In the laboratory, Fe (historical Dulong-Petit data) shows a heat capacity of 25.7 J/(mol K).

According to lab measurements, Ag (moderate temperatures, up to 400 F) has a heat capacity of 27 J/(mol K).

According to lab measurements, KMnO4 (298 K) has a heat capacity of 119 J/(mol K).

In the laboratory, BeO (alpha, 298.15 K) shows a heat capacity of 25.56 J/(mol K).

In the laboratory, SrCO3 (strontianite, 298.15 K) shows a heat capacity of 84.3 J/(mol K).

According to lab measurements, SiO2 (amorphous, 298.15 K) has a heat capacity of 44 J/(mol K).

According to lab measurements, Fe (mean over 0-100 C, 273 to 373 K) has a heat capacity of 26.2 J/(mol K).

In the laboratory, NH4VO3 (298 K) shows a heat capacity of 129.33 J/(mol K).

In the laboratory, RbCl (283 K) shows a heat capacity of 51 J/(mol K).

According to lab measurements, Si3N4 (β) has a heat capacity of 100 J/(mol K).

According to lab measurements, MnO (Fm-3m, manganosite, 298 K) has a heat capacity of 45.44 J/(mol K).

According to lab measurements, KCl (298 K) has a heat capacity of 51 J/(mol K).

In the laboratory, Hf shows a heat capacity of 24.3 J/(mol K).

According to lab measurements, TiO2 (anatase) has a heat capacity of 54.02 J/(mol K).

In the laboratory, NbF5 (298 K) shows a heat capacity of 134.7 J/(mol K).

According to lab measurements, CaMgSi2O6 (295.98 K) has a heat capacity of 165.9 J/(mol K).

In the laboratory, Zr (hcp, 293 K) shows a heat capacity of 25.6 J/(mol K).

In the laboratory, H2O (ice, 273 K) shows a heat capacity of 39 J/(mol K).

According to lab measurements, VN (powder, 298.16 K) has a heat capacity of 37.98 J/(mol K).

According to lab measurements, AlSb (298 K) has a heat capacity of 46.4 J/(mol K).

In the laboratory, Al2SiO4F2 (topaz, 298 K) shows a heat capacity of 143.63 J/(mol K).

In the laboratory, NaCl (rock salt, mean over 0 to 100 C, 273 to 373 K) shows a heat capacity of 51.4 J/(mol K).

In the laboratory, Li (298.15 K) shows a heat capacity of 23.6 J/(mol K).

According to lab measurements, CaMgSi2O6 (diopside, 298 K) has a heat capacity of 166.63 J/(mol K).

In the laboratory, MgO (periclase, 300 K) shows a heat capacity of 37.44 J/(mol K).

According to lab measurements, Cu0.53Ni0.47 (300 K) has a heat capacity of 23.6 J/(mol K).

In the laboratory, Ce (298.15 K) shows a heat capacity of 26.94 J/(mol K).

According to lab measurements, LiI(H2O)3 has a heat capacity of 181 J/(mol K).

In the laboratory, Cs (300 K) shows a heat capacity of 31.9 J/(mol K).

In the laboratory, Ce (III) shows a heat capacity of 25.9 J/(mol K).

In the laboratory, Mg3(PO4)2 (298 K) shows a heat capacity of 213.47 J/(mol K).

According to lab measurements, Ni has a heat capacity of 26.52 J/(mol K).